Some typical values of the band gap are 0.9 eV for In4S5 and 0.1 eV for InAs0.4Sb0.6.